Experimental results

In the laboratory, GaAs (298 K) shows a band gap of 1.35 eV.
In the laboratory, GaN (P63mc, wurtzite, 300 K) shows a band gap of 3.42 eV.
According to lab measurements, InP (direct, Gamma8 to Gamma6) has a band gap of 1.42 eV.
According to lab measurements, ZnO (P63mc, wurtzite, unstrained) has a band gap of 3.44 eV.
In the laboratory, Na6Sn3P4S16 (trigonal) shows a band gap of 2.52 eV.
In the laboratory, BP (F-43m, zinc blende, indirect, photo-emf at Au contact, 298 K) shows a band gap of 2.02 eV.
In the laboratory, Si (indirect, crystalline silicon) shows a band gap of 1.12 eV.
According to lab measurements, InP (direct, 77 K) has a band gap of 1.41 eV.
In the laboratory, SiC (F-43m, 3C) shows a band gap of 2.5 eV.
According to lab measurements, Al2Te3 (hexagonal) has a band gap of 2.5 eV.
In the laboratory, Zn3In2S6 (E perpendicular to c, photocapacitance, 295 K) shows a band gap of 2.76 eV.
According to lab measurements, Ga2.7As2.1Se0.9 (F-43m, sphalerite, conductivity and Hall vs temperature) has a band gap of 1.4 eV.
According to lab measurements, GaAs (direct, from fit to measured temperature dependence, 0 K) has a band gap of 1.52 eV.
According to lab measurements, (TaSe4)2I (full Peierls gap, below 263 K transition, resistivity vs temperature) has a band gap of 0.26 eV.
According to lab measurements, SiC (3C, 300 K) has a band gap of 2.4 eV.
According to lab measurements, PbTe (4.2 K) has a band gap of 0.19 eV.
In the laboratory, Cu2O (approximate value) shows a band gap of 2.2 eV.
According to lab measurements, CdS (film, n-type buffer layer) has a band gap of 2.4 eV.
According to lab measurements, GaAs0.6P0.4 (composition approximate) has a band gap of 2.0 eV.
In the laboratory, GaP (p-type) shows a band gap of 2.24 eV.
According to lab measurements, Ga0.516In0.484P (disordered, lattice-matched to GaAs, 298 K) has a band gap of 1.91 eV.
According to lab measurements, Si (Fd-3m, diamond, 77 K) has a band gap of 1.17 eV.
In the laboratory, KTaO3 shows a band gap of 3.42 eV.
According to lab measurements, CdS (direct, 298 K) has a band gap of 2.48 eV.